Reported measurements

Pr (298 K) | lab-measured | heat capacity 27.7 J/(mol K)
CuO (291 K) | lab-measured | heat capacity 43.2 J/(mol K)
Nb (commercial high purity, 298 K) | lab-measured | heat capacity 24.9 J/(mol K)
Zn (mean value from 0 C) | lab-measured | heat capacity 25.7 J/(mol K)
Bi (mean over 0-100 C, 273 to 373 K) | lab-measured | heat capacity 27.2 J/(mol K)
Ni (273 to 373 K) | lab-measured | heat capacity 27.1 J/(mol K)
Bi (298 K) | lab-measured | heat capacity 26.02 J/(mol K)
V (bcc, 296 to 373 K) | lab-measured | heat capacity 24.7 J/(mol K)
HgCl2 (298 K) | lab-measured | heat capacity 76.9 J/(mol K)
Ir | lab-measured | heat capacity 24.66 J/(mol K)
Tc (298 K) | lab-measured | heat capacity 24.252 J/(mol K)
SiO2 (α-quartz, 298 K) | lab-measured | heat capacity 44.48 J/(mol K)
As2O5 (298 K) | lab-measured | heat capacity 117.65 J/(mol K)
Sb (standard conditions) | lab-measured | heat capacity 25.5 J/(mol K)
BeO (α) | lab-measured | heat capacity 24.98 J/(mol K)
SiC (ceramic, sintered, density 2.98 g/cm3, 293 K) | lab-measured | heat capacity 28.46 J/(mol K)
Mg2SiO4 (Pnma, forsterite, 300 K) | lab-measured | heat capacity 119 J/(mol K)
SiO2 (298 K) | lab-measured | heat capacity 44.98 J/(mol K)
Gd (column labelled Cv in source, 298 K) | lab-measured | heat capacity 37 J/(mol K)
Pr (298 K) | lab-measured | heat capacity 26.53 J/(mol K)
Na (mean over the range, 273 to 373 K) | lab-measured | heat capacity 28.5 J/(mol K)
BaO2 (298 K) | lab-measured | heat capacity 66.9 J/(mol K)
MgF2 (P42/mnm) | lab-measured | heat capacity 63.77 J/(mol K)
GaAs (F-43m, zincblende, 300 K) | lab-measured | heat capacity 47.02 J/(mol K)